[experimental] ZrN (film, sputtered polycrystalline film, 0.7 at% Cu, grain size 8.4 nm): hardness = 28.5 GPa